By experiment, one obtains for HfO2 (film, nanocrystalline film, approximate, for grain-boundary defect) a defect level below the conduction band of 0.6 eV.
By experiment, one obtains for Ge (donor, substitutional, approximate value, for P) a defect level below the conduction band of 0.01 eV.
By experiment, one obtains for Si (electron trap, n-type, Mo in-diffused, for Mo) a defect level below the conduction band of 0.34 eV.
By experiment, one obtains for Ge (donor, for Sb) a defect level below the conduction band of 0.0098 eV.
Measurements on C (Fd-3m, diamond, deep level, for N) yield a defect level below the conduction band of 1.7 eV.
By experiment, one obtains for Si (double acceptor, for Au-H pair) a defect level below the conduction band of 0.19 eV.
Measurements on SiC (P63mc, film, 4H, for Z1/2 centre (C vacancy related)) yield a defect level below the conduction band of 0.648 eV.
By experiment, one obtains for Si (acceptor, substitutional Au, interstitial Fe, for Au-Fe pair) a defect level below the conduction band of 0.35 eV.
By experiment, one obtains for Si (acceptor, substitutional, for Ni) a defect level below the conduction band of 0.47 eV.
By experiment, one obtains for Ge (acceptor, Au2- ion, for Au) a defect level below the conduction band of 0.2 eV.
Measurements on Si (for Au) yield a defect level below the conduction band of 0.55 eV.
By experiment, one obtains for SiC (P63mc, 4H, donor, for Cr) a defect level below the conduction band of 0.74 eV.
Measurements on Ge (donor, impurity concentration below 5e15 cm-3, for Sb) yield a defect level below the conduction band of 0.0096 eV.
Measurements on CdSe (donor, for Se deficiency) yield a defect level below the conduction band of 0.6 eV.
By experiment, one obtains for Si ((-/2-), DLTS activation energy, for CuH2 complex) a defect level below the conduction band of 0.254 eV.
Measurements on Si (Ti-related level, for Ti) yield a defect level below the conduction band of 0.27 eV.